In the laboratory, Te (trigonal) shows an elastic constant C12 of 8.6 GPa.